Values from experiment

As measured, SiC (ceramic, ceramic of density 3.1 g/cm3) is found to have a Poisson's ratio of 0.2. As measured, NaCl (Fm-3m, polycrystal, NaCl structure, Voigt-Reuss-Hill average of single-crystal constants, 298 K) is found to have a Poisson's ratio of 0.26. As measured, NaCl is found to have a Poisson's ratio of 0.25. Al2O3 (isotropic average from single-crystal constants, 1800 K) was studied experimentally, and its Poisson's ratio equals 0.26. Cu (annealed, 298 K) was studied experimentally, and its Poisson's ratio equals 0.34. Si (maximum in (111) plane) was studied experimentally, and its Poisson's ratio equals 0.26. Ba8Ag5Si41 (sample density 3.99 g/cm3, 298 K) was studied experimentally, and its Poisson's ratio equals 0.23. As measured, BeO (ceramic, 300 K) is found to have a Poisson's ratio of 0.21. As measured, Ag is found to have a Poisson's ratio of 0.35. SiC (sample density 3.128 g/cm3, 298 K) was studied experimentally, and its Poisson's ratio equals 0.19. TiB2 (ceramic, hot pressed, typical value) was studied experimentally, and its Poisson's ratio equals 0.11. Au (polycrystal, hard drawn) was studied experimentally, and its Poisson's ratio equals 0.42. As measured, SrO (Hill average of single-crystal elastic constants, 160 K) is found to have a Poisson's ratio of 0.21. Al (polycrystal, Hill average of single-crystal elastic constants, 298 K) was studied experimentally, and its Poisson's ratio equals 0.35. Y2O3 (ceramic) was studied experimentally, and its Poisson's ratio equals 0.3. NaCl (Fm-3m, rock salt, Hill average of measured single-crystal constants, 300 K) was studied experimentally, and its Poisson's ratio equals 0.25. As measured, Co (polycrystal, hcp) is found to have a Poisson's ratio of 0.31. C (amorphous, film) was studied experimentally, and its Poisson's ratio equals 0.1. As measured, Ag (polycrystal, annealed) is found to have a Poisson's ratio of 0.37. U (polycrystal, α-rolled at 600 C, 298 K) was studied experimentally, and its Poisson's ratio equals 0.2. As measured, Si2N2O (ceramic, extrapolated to zero porosity, MgO additive) is found to have a Poisson's ratio of 0.2. As measured, SiC (ceramic, α, pressureless-sintered, 298 K) is found to have a Poisson's ratio of 0.14. AgCl (Fm-3m, rock salt, Hill average of single-crystal constants, 300 K) was studied experimentally, and its Poisson's ratio equals 0.41. Cr (300 K) was studied experimentally, and its Poisson's ratio equals 0.21. As measured, C (Fd-3m, diamond, average over directions) is found to have a Poisson's ratio of 0.069. As measured, SiO2 (quartz) is found to have a Poisson's ratio of 0.056. As measured, NiTi (austenite, typical value for wire) is found to have a Poisson's ratio of 0.33. As measured, Zn is found to have a Poisson's ratio of 0.25. KCl (polycrystal, cubic, polycrystalline average calculated from single-crystal elastic data, 293 K) was studied experimentally, and its Poisson's ratio equals 0.27. CaMgSi2O6 (diopside, Hill average from single-crystal elastic constants, 298 K) was studied experimentally, and its Poisson's ratio equals 0.25. Ca (348 K) was studied experimentally, and its Poisson's ratio equals 0.3. As measured, Fe3O4 (polycrystal, cubic, 293 K) is found to have a Poisson's ratio of 0.26.